{"formula": "Cd2GeO4 (amorphous)", "source": "measured", "electron mass [m_e]": 0.33}